NiO (bulk (lattice) diffusion, for Ni) | experimental | activation energy of diffusion 2.56 eV
Si (vacancy contribution to self-diffusion, for Si) | experimental | activation energy of diffusion 4.11 eV